Laboratory data

composition, source, thermal conductivity [W/(m K)]
"Pb0.999In0.001Te (polycrystal, lattice part, n-type SPS bulk, 300 K)", measured, 1.9
"MgO (periclase, 1273 K)", measured, 5.8
Li2SO4(H2O) (300 K), measured, 1.7
"B4C (ceramic, dense, 293 K)", measured, 28